{"formula": "NdFe12B6 (first-order transition, metastable phase, impure sample)", "source": "lab-measured", "Curie temperature [K]": 205}
{"formula": "FeCr1.6In0.4S4 (Fd-3m, spinel)", "source": "lab-measured", "Curie temperature [K]": 160}
{"formula": "Y0.9Gd1.1YbGa0.9Fe4.1O12 (Ia-3d, film, garnet, LPE film, nominal composition)", "source": "lab-measured", "Curie temperature [K]": 450}
{"formula": "YCu3Fe4O12 (perovskite, ferrimagnetic, with charge disproportionation)", "source": "lab-measured", "Curie temperature [K]": 250}
{"formula": "CuFe2O4 (spinel)", "source": "lab-measured", "Curie temperature [K]": 766}
{"formula": "Fe", "source": "lab-measured", "Curie temperature [K]": 1060}
{"formula": "CeFeNi4", "source": "lab-measured", "Curie temperature [K]": 195}
{"formula": "Gd2Co17 (R-3m, Th2Zn17 type)", "source": "lab-measured", "Curie temperature [K]": 1200}
{"formula": "Mn1.08Bi (quenched high-temperature phase)", "source": "lab-measured", "Curie temperature [K]": 440}
{"formula": "Tb (from helical phase)", "source": "lab-measured", "Curie temperature [K]": 221}
{"formula": "PbFe2O4 (sample a)", "source": "lab-measured", "Curie temperature [K]": 708}
{"formula": "SmIr2 (Fd-3m, MgCu2 type)", "source": "lab-measured", "Curie temperature [K]": 36}